formula, source, density [g/cm³]
"Ti2SC (211 MAX phase, theoretical density from lattice parameters)", experimental, 4.6
CaC2, experimental, 2.2